## AlN (film)
Measured results
Young's modulus: 283 GPa